{"formula": "Mn2CdO4 (I41/amd, hausmannite type)", "source": "experimental", "unit cell": "a = 5.81 Å, c = 9.87 Å"}